Reported measurements

| compound | optical gap [eV], lab-measured |
|---|---|
| K0.44Bi0.44Ba0.12TiO3 (ceramic, direct, UV-visible) | 3.09 |
| CdTe (film, direct, laser-synthesised polycrystalline film, optical transmission) | 1.45 |
| InAs0.35Sb0.65 (film, approximate, infrared absorption) | 0.08 |
| Ga2O3 (C2/m, film, β, single-crystalline (-201) film, 298 K) | 5.0 |
| AgGaGeS4 (200 K) | 2.92 |
| Ga5Ge40Se55 (amorphous, film, as-evaporated film, about 228 nm thick, transmission) | 2.04 |
| BN (hexagonal, direct, 298 K) | 5.8 |
| Ge13Te67Ga20 (amorphous, film, annealed at 100 C, spectroscopic ellipsometry) | 0.93 |